Experimental results

| formula | diffusion coefficient [cm²/s], experimental |
|---|---|
| CoO (polycrystal, tracer diffusion, 90-95% dense, for Ga, 1783 K) | 7.9e-08 |
| Ge (lattice diffusion, for Ga, 986 K) | 1.66e-15 |
| Si (for Ti, 873 K) | 2.3e-13 |
| Zr (P63/mmc, α, random crystal orientation, for Cu, 993 K) | 3.5e-09 |
| Cu0.971In0.029 (intrinsic diffusion coefficient, for Cu, 1089 K) | 5.4e-10 |
| Si (intrinsic diffusion, for B, 1473 K) | 1.7e-12 |
| Ag0.5Au0.5 (self-diffusion (tracer) coefficient in the alloy, for Au, 1273 K) | 3.2e-09 |
| Fe (from pure Sn, for Sn, 1323 K) | 3.9e-09 |
| SiC (assuming normal distribution, for Ga, 2573 K) | 2.9e-12 |
| Pb (starting concentration 3 at% In, for In, 593 K) | 3.5e-10 |
| Li2SO4 (fcc high-temperature phase (I), for Li, 1023 K) | 4.2e-05 |
| Pb (polycrystal, for Bi, 595.9 K) | 1.01e-09 |
| WO3 (film, electrochemically prepared film, for Li) | 4e-13 |
| ZnSe (approximate, for In, 1213 K) | 2e-12 |
| Ge (for Li, 1100 K) | 1.3e-05 |
| WO3 (film, protons, evaporated and thermally annealed film, H content near 0, for H) | 2e-11 |
| Na0.9927K0.0073 (polycrystal, for Na, 323 K) | 2.86e-08 |
| FeO (Fe1-xO at 0.85 of melting temperature, oxygen activity 1e-9, for Fe, 1400 K) | 2e-07 |
| La2Ni0.9Co0.1O4 (K2NiF4 type, tracer self-diffusion, oxygen-hyperstoichiometric (O4+delta), for O, 1073 K) | 5e-08 |
| La0.80Sr0.20MnO3 (tracer D*, 1 atm O2, for O, 1273 K) | 6.6e-13 |
| Hg0.8Cd0.2Te (near-surface, scraped or ion-bombarded samples, for Hg, 300 K) | 2.8e-13 |
| Si (reported values disagree widely, for Er, 1523 K) | 5e-13 |
| Si (for Fe, 1273 K) | 2.64e-06 |
| Si (for Cr, 1429 K) | 3e-06 |
| WO3 (amorphous, for H) | 4e-10 |
| KBr (from oxidised Mg film (MgO), annealed in air, for Mg, 883 K) | 2.9e-12 |
| Fe (bcc, for Fe, 1173 K) | 4e-11 |
| AgCl (for Cu, 511 K) | 2.4e-07 |
| UO2 (effective, from in-pile release analysis, for Kr, 1042 K) | 4.5e-17 |
| AgBr (interdiffusion, about 5 mol% concentration difference, for Na, 573 K) | 2.3e-09 |
| Cu2S (monoclinic chalcocite, chemical diffusion coefficient, stoichiometric Cu2.000S, for Cu, 293 K) | 1.1e-06 |
| AgBr (0-0.1 mol% Cd, for Cd, 622 K) | 3e-08 |